Laboratory data

formula, source, electron mobility [cm²/(V s)]
"SiC (P63mc, 2e+18 carriers per cm³, 6H, n-type, sublimation-grown bulk)", experimental, 84
"GaAs (film, 6.3e+14 carriers per cm³, n-type OMCVD epilayer, carriers given as ND-NA, 77 K)", experimental, 59900
"InSb (film, 1.4e+17 carriers per cm³, n-type, heterostructure on semi-insulating GaAs)", experimental, 16000
"Ag9GaSe6 (high-temperature phase, approximate)", experimental, 860
"CdTe (V-doped, 300 K)", experimental, 1050
"GaAs0.99Sb0.01 (film, 4.7e+16 carriers per cm³, vapour-grown epitaxial single crystal, 300 K)", experimental, 3840
"InP (film, 2.8e+14 carriers per cm³, n-type epitaxial layer, not intentionally doped, Hall, 77 K)", experimental, 44000
"ZnO (1e+14 carriers per cm³, weakly n-type bulk substrate, approximate value)", experimental, 150
"Si (n-type, neutron-transmutation doped, flux 2e18 cm-2, annealed, Hall)", experimental, 1690
TlInS2, experimental, 68
"Ga2O3 (C2/m, film, 1.2e+18 carriers per cm³, β, Si-doped (010) homoepitaxial film, approximate value, Hall, 298 K)", experimental, 72
"CoSbS (4.8e+18 carriers per cm³, undoped, n-type, 298 K)", experimental, 5.3
"SiC (F-43m, film, 3C, n-type, undoped, free-standing CVD film, approximate, Hall, 298 K)", experimental, 400
"In2O3 (film, 2e+20 carriers per cm³, undoped, pulsed laser deposited at 350 C, Hall)", experimental, 25
"GaP (F-43m, zincblende, donor density about 1e15 cm-3, 300 K)", experimental, 200
"TiO2 (tetragonal, in the basal plane, 300 K)", experimental, 0.2
"InP (6.3e+15 carriers per cm³, n-type, Hall, 298 K)", experimental, 4500
"Cu (Hall, 298 K)", experimental, 31.9
"NbC0.97 (Hall, 298 K)", experimental, 3.2
"ZnO (undoped, hydrothermal, ND-NA 8e13 cm-3, Hall)", experimental, 200
GaN, experimental, 1470
"Si (low doping, below 1e15 cm-3)", experimental, 1360
"GaSb (F-43m, zincblende)", experimental, 7700
"Ar (solid, drift, 82 K)", experimental, 1000